In the laboratory, WO3 (Hall) shows an electron mobility of 10 cm²/(V s).
According to lab measurements, InAs (intrinsic, 298 K) has an electron mobility of 40000 cm²/(V s).
In the laboratory, Ga2O3 (C2/m, film, 2.5e+17 carriers per cm³, β, Si-doped, LPCVD homoepitaxial on (010), 298 K) shows an electron mobility of 100 cm²/(V s).
According to lab measurements, InGaZn3O6 (amorphous, film, 6e+19 carriers per cm³, n-type, nominal target composition, film Zn content differs, Hall, 298 K) has an electron mobility of 17.7 cm²/(V s).
According to lab measurements, GaAs (highest experimental value, Hall, 77 K) has an electron mobility of 210000 cm²/(V s).
According to lab measurements, Ga0.5In0.5Sb (polycrystal, 5.6e+17 carriers per cm³, Te-doped, 300 K) has an electron mobility of 6470 cm²/(V s).
According to lab measurements, InSb (F-43m, zincblende, carrier density below 1e15 cm-3, 77 K) has an electron mobility of 400000 cm²/(V s).
According to lab measurements, Ga2O3 (film, 9.6e+15 carriers per cm³, β, n-type, Si-doped homoepitaxial layer, 298 K) has an electron mobility of 145 cm²/(V s).